Reported measurements

compound & method & unit cell \\
\hline
In2S3 (α, form below 300 C) & experiment & a = 5.38 Å \\
K14Al14Si14O56(H2O)28 (powder, zeolite H, hexagonal, hydrated, cell dimensions uncertain) & experiment & a = 13.4 Å, c = 13.2 Å \\
Ba7.98Ga15.89Cu0.008Sn30.10 (I-43m, type-VIII clathrate, 300 K) & experiment & a = 11.59 Å \\
Na3Au(S2O3)2(H2O)2 & experiment & a = 18.24 Å, b = 5.46 Å, c = 11.37 Å \\
Cu2Cl(OH)3 (botallackite) & experiment & a = 5.715 Å, b = 6.124 Å, c = 5.632 Å \\
CaCO3 (aragonite, Pmcn setting) & experiment & c = 5.739 Å \\
Ni0.980S (P63/mmc, powder, β, NiAs type, quenched from 485 °C) & experiment & a = 3.436 Å, c = 5.336 Å \\
PuC0.85 (Fm-3m, NaCl type) & experiment & a = 4.958 Å \\
GeO2 (P42/mnm, rutile) & experiment & a = 4.394 Å, c = 2.852 Å \\
TmBa2Cu3O7 (orthorhombic) & experiment & a = 3.81 Å, b = 3.882 Å, c = 11.656 Å \\
Cu4O(SeO3)3 (form II) & experiment & a = 7.992 Å, b = 8.141 Å, c = 8.391 Å \\
KCN (P213, cubic, pyrite-like) & experiment & a = 6.55 Å \\
Ag3YCl6 (R-3, Na3GdCl6 type) & experiment & a = 6.867 Å, c = 18.305 Å \\
Ni0.9335Ge0.0665 (fcc solid solution) & experiment & a = 3.535 Å \\
Cr2O3 (R-3c, corundum, 298 K) & experiment & a = 4.958 Å \\
Al0.68Sc0.32N (P63mc, film, wurtzite, as-grown epitaxial film on sapphire, 298 K) & experiment & a = 3.274 Å, c = 4.973 Å \\
Gd12I17C6 & experiment & a = 19.297 Å, b = 12.201 Å, c = 18.635 Å \\
Tb2Ge2Se7 (hexagonal) & experiment & a = 6.75 Å, c = 12.59 Å \\
MoSe2 (2H) & experiment & a = 3.29 Å, c = 12.89 Å \\
NH4NO3(HNO3)2 (orthorhombic pseudosymmetric cell, possibly monoclinic) & experiment & a = 6.57 Å, b = 12.64 Å, c = 4.56 Å \\
PbS (Fm-3m, NaCl type, 298 K) & experiment & a = 5.92 Å \\
AgTe (orthorhombic) & experiment & a = 8.9 Å, b = 20.1 Å, c = 4.62 Å \\
TiN0.82 (Fm-3m, B1, 300 K) & experiment & a = 4.228 Å \\
NiSO3(H2O)6 (R3, hexagonal) & experiment & c = 9.031 Å \\
V3Rh (Pm-3n, Cr3Si type (A15)) & experiment & a = 4.786 Å \\
Fe2CoO4 (Fd-3m, spinel structure) & experiment & a = 8.35 Å \\
Cu8GeS6 (β', cubic or pseudocubic cell, symmetry uncertain, 298 K) & experiment & a = 9.9 Å \\
ZnGa2Te4 (defect chalcopyrite (uncertain), 298 K) & experiment & a = 5.937 Å, c = 11.87 Å \\
(Sn0.77Bi0.23Se)1.150VSe2 (film, misfit layer, VSe2 sublattice) & experiment & a = 3.456 Å \\
K2SeBr6 (Fm-3m, K2PtCl6 type (J1_1)) & experiment & a = 10.38 Å \\
Pd2Sn (paolovite) & experiment & a = 8.11 Å, b = 5.662 Å, c = 4.324 Å \\
FeSe (P4/nmm, B10) & experiment & a = 3.775 Å, c = 5.527 Å \\